compound	work function (experimental) [eV]
CrSi (298 K)	3.47
Cs (film, bcc, layer deposited on W(110))	2.18
W ((922) face, recrystallized drawn wire, 298 K)	4.34
Nb	3.98
LuB12 (compact sample, effective value at 1900 K, 1900 K)	4.3
Ag (Fm-3m, fcc)	4.31
Nd2S3 (1200 K)	3.14
Pt (measured in UHV)	5.3
Na (Im-3m, bcc)	2.75
In2Se3	4.3
HoB6 (thermionic)	3.42
C	5
Ga (polycrystal or average over low-index faces)	4.2
Ni (film, evaporated, ordered state)	5.05
In (average of many determinations)	3.8
Ag (average of many determinations)	4.3